Measured properties

- Rh (0 K): cohesive energy (lab-measured) 552 kJ/mol
- Te (heat of atomisation): cohesive energy (lab-measured) 197 kJ/mol
- Y (heat of atomization): cohesive energy (lab-measured) 421 kJ/mol
- Na2SO4 (298 K): cohesive energy (lab-measured) 2880 kJ/mol
- Ga (standard atomisation enthalpy): cohesive energy (lab-measured) 289 kJ/mol
- Tm (atomisation enthalpy at 298.15 K, 298 K): cohesive energy (lab-measured) 232 kJ/mol
- Mo (standard enthalpy of atomization, 298 K): cohesive energy (lab-measured) 658 kJ/mol
- As (enthalpy of atomization at 298 K, 298 K): cohesive energy (lab-measured) 287 kJ/mol